Experimental results

Q: What band gap has been measured for GaSb (0 K)?
A: 0.77 eV.

Q: What band gap has been measured for Al2O3 (parallel orientation)?
A: 8.8 eV.

Task: give the experimental result for CdTe (film, direct, polycrystalline film).
Answer: band gap 1.45 eV

Q: What band gap has been measured for ZnSe?
A: 2.57 eV.

Q: What band gap has been measured for Si (amorphous, film)?
A: 1.55 eV.

Q: What band gap has been measured for InSb (F-43m, zincblende, 0 K)?
A: 0.2 eV.

Q: What band gap has been measured for CdS (hexagonal, direct, near 0 K, 0 K)?
A: 2.58 eV.

Task: give the experimental result for K2CsSb.
Answer: band gap 1.0 eV

Q: What band gap has been measured for SiC (P63mc, 6H, indirect, 4.2 K)?
A: 3.1 eV.

Task: give the experimental result for Si (Fd-3m, diamond, indirect, low temperature).
Answer: band gap 1.17 eV

Task: give the experimental result for Cu2CdGeS4 (orthorhombic).
Answer: band gap 2.05 eV

Task: give the experimental result for CuInSe2 (I-42d, chalcopyrite, direct, 77 K).
Answer: band gap 1.04 eV

Q: What band gap has been measured for HgGa2S4 (I-4, defect chalcopyrite, 298 K)?
A: 2.84 eV.

Task: give the experimental result for In2O3 (Ia-3, bixbyite).
Answer: band gap 2.9 eV

Task: give the experimental result for BaTaO2N.
Answer: band gap 1.9 eV

Q: What band gap has been measured for CuInTe2 (chalcopyrite, approximate value)?
A: 1.0 eV.